Values from experiment

- Si3N4 (ceramic, sintered body): linear thermal expansion coefficient (measured) 3.2 10⁻⁶/K
- Sr (283 K): linear thermal expansion coefficient (measured) 22.45 10⁻⁶/K